Measured properties

## Si (for Te, 1273 to 1583 K)
Experimental results
activation energy of diffusion: 3.3 eV

## Fe (γ (fcc), self-diffusion, for Fe)
Experimental results
activation energy of diffusion: 2.8 eV

## Ta (α, for H, 283 to 473 K)
Experimental results
activation energy of diffusion: 0.16305 eV

## Si (for Zn)
Experimental results
activation energy of diffusion: 1.4 eV

## GaAs (intrinsic, As4 pressure about 1 atm, for Ga, 1073 to 1473 K)
Experimental results
activation energy of diffusion: 3.71 eV

## Si (intrinsic diffusion, for As)
Experimental results
activation energy of diffusion: 4.1 eV

## C (monolayer, graphene, effective value, radiation-enhanced by 300 kV electron beam, for Au, in the basal plane)
Experimental results
activation energy of diffusion: 2.5 eV

## InAs (self-diffusion, for In)
Experimental results
activation energy of diffusion: 4 eV

## Ti (β, for O, 1173 to 1673 K)
Experimental results
activation energy of diffusion: 1.5611 eV

## InSb (self-diffusion, shallow part of profile, for Sb)
Experimental results
activation energy of diffusion: 4.3 eV

## Sn (for Au, along a)
Experimental results
activation energy of diffusion: 0.76755 eV

## Al (for Al)
Experimental results
activation energy of diffusion: 1.3 eV

## CdTe (effective diffusion coefficient, for Ge)
Experimental results
activation energy of diffusion: 2 eV

## Mg1.8Fe0.2SiO4 (olivine, along IW oxygen buffer, for Cr, along a)
Experimental results
activation energy of diffusion: 3.6482 eV

## InSb (self-diffusion, for Sb)
Experimental results
activation energy of diffusion: 4.3 eV

## Si (singly positive vacancy term, at n = ni, for In)
Experimental results
activation energy of diffusion: 3.5 eV

## Ni (for Ni)
Experimental results
activation energy of diffusion: 2.8967 eV

## Ge (for Sn)
Experimental results
activation energy of diffusion: 3.05 eV

## Si (intrinsic doping conditions, single Arrhenius fit, for As)
Experimental results
activation energy of diffusion: 3.99 eV

## Ag (dilute impurity, for Sb)
Experimental results
activation energy of diffusion: 1.66 eV

## Fe (fcc, for C)
Experimental results
activation energy of diffusion: 1.43 eV

## Cu (for Ni)
Experimental results
activation energy of diffusion: 2.5144 eV

## Zr (polycrystal, hcp, dilute limit, for H)
Experimental results
activation energy of diffusion: 0.51 eV

## Si (low dopant concentration, for Ga)
Experimental results
activation energy of diffusion: 3.89 eV

## Au (Fm-3m, fcc, self-diffusion, sum of vacancy formation and migration energies, for Au)
Experimental results
activation energy of diffusion: 1.73 eV

## Au (for H)
Experimental results
activation energy of diffusion: 0.2446 eV

## KBr (high-temperature intrinsic term of two-exponential fit, thermal annealing, for Na, 573 to 883 K)
Experimental results
activation energy of diffusion: 1.68 eV

## Fe (austenite (γ, fcc), for Ni)
Experimental results
activation energy of diffusion: 2.9271 eV

## Ge (vacancy contribution to self-diffusion, derived from Cu in-diffusion, for Ge)
Experimental results
activation energy of diffusion: 3.11 eV

## Fe (Im-3m, α, for C)
Experimental results
activation energy of diffusion: 0.87475 eV

## Ta (for H)
Experimental results
activation energy of diffusion: 0.16 eV

## Si (for As, 1173 to 1673 K)
Experimental results
activation energy of diffusion: 3.58 eV